composition & method & quadrupole splitting [mm/s] \\
\hline
Eu0.2Gd0.8FeO3 (for Fe, 298 K) & experiment & 0.03 \\